Values from experiment

By experiment, one obtains for CeFe2Co2Sb12 (Im-3, polycrystal, 6.5e+20 carriers per cm³, filled skutterudite, p-type, 98% dense, Hall, 298 K) a hole mobility of 2.9 cm²/(V s).

Measurements on InAs (F-43m, zinc blende, approximate) yield a hole mobility of 500 cm²/(V s).

Measurements on GaAs (Cr-doped, 300 K) yield a hole mobility of 400 cm²/(V s).

By experiment, one obtains for GaAs (6e+13 carriers per cm³, highest reported value, high-purity p-type, 77 K) a hole mobility of 9700 cm²/(V s).